Experimental results

Task: give the experimental result for Th (200 K).
Answer: thermal conductivity 54.6 W/(m K)

Q: What thermal conductivity has been measured for ThO2 (polycrystal, hot pressed, 422 K)?
A: 13 W/(m K).